{"formula": "Fe (polycrystal, α, bcc)", "source": "experimental", "Young's modulus [GPa]": 210}